Experimental results

As measured, Ca3MgSi2O8 (merwinite) is found to have a melting point of 1598 °C.

As measured, HfN is found to have a melting point of 3334 °C.

Pd17Te4 (incongruent) was studied experimentally, and its melting point equals 770 °C.

Mg2Zn11 (cubic, Mg2Cu6Al5 type, incongruent, peritectic) was studied experimentally, and its melting point equals 380.5 °C.

Ti3B4 (Immm, Ta3B4 type, incongruent) was studied experimentally, and its melting point equals 2200 °C.

PbF2 was studied experimentally, and its melting point equals 840 °C.

As measured, Pb2P2O7 (orthorhombic) is found to have a melting point of 824 °C.

As measured, Mg2Si (Fm-3m, antifluorite) is found to have a melting point of 1085 °C.

As measured, SnO (tetragonal) is found to have a melting point of 977 °C.

As measured, UO2 (Fm-3m, CaF2 type, approximate) is found to have a melting point of 2800 °C.

AgGaS2 (I-42d, chalcopyrite) was studied experimentally, and its melting point equals 966 °C.

Y3Al5O12 was studied experimentally, and its melting point equals 1982 °C.

As measured, MgZrSiO5 is found to have a melting point of 1793 °C.

As measured, IBr is found to have a melting point of 40 °C.

Au0.899Pt0.101 was studied experimentally, and its melting point equals 1150 °C.

Ag0.778Pd0.222 (22 wt% Pd) was studied experimentally, and its melting point equals 1070 °C.

Mg (P63/mmc, hcp) was studied experimentally, and its melting point equals 652 °C.

As measured, Hg4SiSe6 (congruent) is found to have a melting point of 771 °C.

TeCl2 was studied experimentally, and its melting point equals 209 °C.

As measured, V0.287Ti0.713 (minimum melting point of the solid solution series) is found to have a melting point of 1620 °C.

As measured, KBeF3 is found to have a melting point of 406 °C.

Pr (β (bcc)) was studied experimentally, and its melting point equals 935 °C.

USi was studied experimentally, and its melting point equals 1598 °C.

Fe2Al5 (Cmcm, η, orthorhombic, congruent) was studied experimentally, and its melting point equals 1171 °C.